Values from experiment

## Gd (hexagonal, 298 K)
Lab-measured results
elastic constant C13: 20.7 GPa

## In (bct, 300 K)
Lab-measured results
elastic constant C13: 41.51 GPa

## Co (P63/mmc, hcp, 298 K)
Lab-measured results
elastic constant C13: 103 GPa

## Sn (tetragonal, adiabatic, 468 K)
Lab-measured results
elastic constant C13: 67.7 GPa

## La3Ga5.5Ta0.5O14 (langasite type)
Lab-measured results
elastic constant C13: 103.36 GPa

## (NH4)H2PO4 (tetragonal)
Lab-measured results
elastic constant C13: 17.8 GPa

## LiTaO3 (constant field, 298 K)
Lab-measured results
elastic constant C13: 81.1 GPa

## BaTiO3
Lab-measured results
elastic constant C13: 111 GPa